RbSmGeSe4 is known to have a band gap of 2.2 eV. ZrSe2 has a 1.2 eV band gap.